HCl (solid) | measured | heat of fusion 0.506 kcal/mol
Pt | measured | heat of fusion 5.3 kcal/mol
KCN (I) | measured | heat of fusion 3.5 kcal/mol
HF (solid) | measured | heat of fusion 1.1 kcal/mol